Laboratory data

[measured] Al2O3 (ceramic, α, 373 K): thermal conductivity = 26 W/(m K)
[measured] Cd (400 K): thermal conductivity = 94.7 W/(m K)
[measured] TiN (approximate value, 1973 K): thermal conductivity = 69 W/(m K)
[measured] Bi (300 K): thermal conductivity = 7.87 W/(m K)
[measured] Fe (573 K): thermal conductivity = 57 W/(m K)
[measured] Bi6Cu2Se3.6Cl0.4O6 (polycrystal, lattice part, perpendicular to sintering pressure, 873 K): thermal conductivity = 0.6 W/(m K)
[measured] W (1944 K): thermal conductivity = 104 W/(m K)
[measured] BeO (ceramic, hot pressed, bulk density 2.97 g/cm3, 422 K): thermal conductivity = 159 W/(m K)
[measured] Cr (solid): thermal conductivity = 91.3 W/(m K)
[measured] W (typical value): thermal conductivity = 190 W/(m K)
[measured] CuSO4(H2O)5 (polycrystal, chalcanthite, 298 K): thermal conductivity = 2.3 W/(m K)
[measured] Pb (99.998%, 200 K): thermal conductivity = 35 W/(m K)